Values from experiment

NH4FeCl3 (fit above 80 K) by measurement -> Curie-Weiss temperature 3 K
Pr (P63/mmc, α, dhcp (La-type), fit from -195 to 230 C) by measurement -> Curie-Weiss temperature -21 K
Dy5Ge2Si2 (Pnma, orthorhombic) by measurement -> Curie-Weiss temperature 38 K
YMnSi (P4/nmm, PbFCl type, sample synthesized at 1300 C and 1.0 GPa) by measurement -> Curie-Weiss temperature 280 K
Na3Fe(CN)5(NO2)(H2O)2 by measurement -> Curie-Weiss temperature -25 K
TmCu2Ge2 by measurement -> Curie-Weiss temperature -2 K
ErCo2Ge2 by measurement -> Curie-Weiss temperature -8 K
LaCoO3 by measurement -> Curie-Weiss temperature -310 K
DyRu2Ge2 by measurement -> Curie-Weiss temperature -8 K
Gd0.40Er0.60NiAl by measurement -> Curie-Weiss temperature 25 K
FeAl2O4 (Fd-3m, spinel) by measurement -> Curie-Weiss temperature -144 K
CsO2 (I4/mmm, CaC2 type, room-temperature phase) by measurement -> Curie-Weiss temperature -7 K
Fe2O3 (α) by measurement -> Curie-Weiss temperature -2000 K
CuCl2(H2O)2 (orthorhombic) by measurement -> Curie-Weiss temperature -5 K
Rh1.2Co0.8MnSn (Fm-3m, L2_1 Heusler) by measurement -> Curie-Weiss temperature 691 K
SmMn6Ge6 by measurement -> Curie-Weiss temperature 439 K
PrH2.7 by measurement -> Curie-Weiss temperature -34 K
CdV2O4 (spinel) by measurement -> Curie-Weiss temperature -400 K
HoB12 by measurement -> Curie-Weiss temperature -11 K
GdBa2Cu3O6.2 (ceramic) by measurement -> Curie-Weiss temperature -3 K
RuEu1.5Ce0.5Sr2Cu2O10 (ceramic, Ru-1222, Ru contribution after subtracting Nb analogue, nominal oxygen content) by measurement -> Curie-Weiss temperature 134 K
Nb2Co4O9 (P-3c1) by measurement -> Curie-Weiss temperature -10 K
LuFe6Ge6 by measurement -> Curie-Weiss temperature 112 K
FeCl2 (R-3m, CdCl2 type, in the basal plane) by measurement -> Curie-Weiss temperature 9 K